formula	longitudinal speed of sound (lab-measured) [m/s]
Au (along [111])	3447
SiO2 (quartz, X-cut, thickness extensional mode, along a)	5700
SiO2 (α-quartz, isotropic average, natural mineral)	6030
K0.47Na0.53NbO3 (poled along [001]C, along [001], 298 K)	5490
P2O5 (amorphous)	3936
C (diamond)	18000
BiCuSeO (P4/nmm, 298 K)	3290
CaMg(CO3)2 (R-3, dolomite, average velocity for the mineral)	7500
Ce (Fm-3m, fcc, 293 K)	2300
Sb	3420
Bi0.96Pb0.04CuSe0.925Te0.075O (polycrystal, sample density 8.52 g/cm3, 300 K)	3656
Al2O3 (sapphire, along c)	11180
Fe (electrolytic iron, 298 K)	5950
Pb	2050
Ti (293 K)	6170
K0.8Na0.2NbO3 (poled along [001]C, along [001], 298 K)	7700
In (from elastic constants and density, along [110])	2740
Bi6Cu2Se3.2Cl0.8O6 (polycrystal)	2975
Cd (293 K)	2780
Ru	6530
B4C (ceramic, sintered, typical value)	14500
ZnO (Z-cut, along c)	6330
Zn4Si2O7(OH)2(H2O) (hemimorphite, near a-c plane; along = direction cosines, along [-0.985,0.003,-0.176], 298 K)	5063
Ti2SC (polycrystal)	8180
Bi2Sr2CaCu2O8 (ceramic, Bi2212, highly textured, in the basal plane, 290 K)	4370
Zn (polycrystal)	4190
Au	3100
SiO2 (amorphous, fused quartz, hypersonic, 19.4 GHz)	5940
Zn4Si2O7(OH)2(H2O) (hemimorphite, near a-b plane; along = direction cosines, along [-0.033,0.999,-0.014], 298 K)	6488
Al (along [110])	6450
Zn4Si2O7(OH)2(H2O) (hemimorphite, near b-c plane; along = direction cosines, along [0.008,0.500,0.866], 298 K)	5545
Ir (Fm-3m, fcc, 293 K)	5380